Measurements on Mg(ClO4)2(H2O)6 (298 K) yield a standard entropy of 124.5 cal/(mol K). By experiment, one obtains for TiN (S(298.15 K) - S(0 K), zero-point entropy not included, 298.15 K) a standard entropy of 7.24 cal/(mol K). Measurements on SnCl2 (298 K) yield a standard entropy of 31 cal/(mol K). By experiment, one obtains for TiH1.718 (298.15 K) a standard entropy of 7.24 cal/(mol K).